By experiment, one obtains for ZnO (acceptor, for P) a defect level above the valence band of 127 meV.

By experiment, one obtains for Si (acceptor, optical ionization energy, for B) a defect level above the valence band of 44 meV.